formula, source, nanoindentation hardness [GPa]
"SiC (F-43m, film, 3C, polished, 20 nm indentation depth, 298 K)", measured, 25
"MgAl2O4 ((100) face, spinel)", measured, 18.4
"SiC (crystalline, approximate value)", measured, 30
"Ni50Mn26.25Ga23.75 (Fm-3m, austenite, individual grain of a polycrystal, along [010], 298 K)", measured, 3.7
"TiN (film, peak effective value at 209 nm depth, 735 nm film on silicon)", measured, 21.3
"Si3N4 (amorphous, film, patterned coating labelled SiN, 298 K)", measured, 13.83
"Si (amorphous, film, hydrogenated a-Si:H, Si-implanted 1e14 cm-2)", measured, 10.1
"SiO2 (quartz, impurity grains embedded in geopolymer matrix, 298 K)", measured, 15
ZrC0.85 (ceramic), measured, 20.8
"C (amorphous, film, amorphous carbon, cathodic arc coating, 100 nm thick on silicon, highest value at shallow depth)", measured, 24.9
"Ce0.45Nd0.45Fe3.5Co0.5Sb12 (filled skutterudite, p-type)", measured, 5.6
Bi2Te2.7Se0.3 (polycrystal), measured, 1.2
"Zr0.85Y0.15O1.925 (Fm-3m, cubic fluorite, 8YSZ)", measured, 14.2
"Bi3Se2Te (film, 200 nm PLD film grown at 2.0e-5 Torr He, nanocrystalline)", measured, 2.5
Mo (film), measured, 2.7
"CrN (Fm-3m, film, B1 cubic, sputtered nanostructured film)", measured, 25
"Si3N4 (amorphous, film, LPCVD at 800 C, about 5 at.% H, 5 g load, film on Si)", measured, 23
"Cu (polycrystal, 10 mN load, about 500 nm depth, 298 K)", measured, 1.68
AlNi2Ti (reaction phase in brazed joint), measured, 13.1
"Cr0.4298Al0.5702N (film, fcc)", measured, 24.82
"Si (film, n+ polysilicon, 200 uN load, 298 K)", measured, 11.5
"Bi2Te3 (film, deposited at 300 C, crystallite size 63 nm)", measured, 3.4
"InP ((111) face, approximate value)", measured, 5
"SiO2 (amorphous, fused silica, nominal value of calibration standard)", measured, 9.25
"ZrB2 (film, hexagonal, sputtered nanocrystalline coating, 8 nm crystallites)", measured, 37.4
"Ni (film, electrodeposited, 19.8 nm grains)", measured, 4.3
C (diamond), measured, 100
"AlN (P63mc, film, wurtzite, sputtered (002)-oriented film, about 700 nm thick)", measured, 13.4
"Si (film, 5.8e+20 carriers per cm³, phosphorus-doped polycrystalline PECVD film)", measured, 13.7
"Cr2O3 (film, thermally grown oxide scale on 20-25-Nb steel, polished cross-section, 298 K)", measured, 23.4
"Si (film, heavily doped n-type polysilicon, polished, 20 nm indentation depth)", measured, 9
"V2AlC (film, magnetron sputtered, 35 eV ion bombardment, densified coating)", measured, 21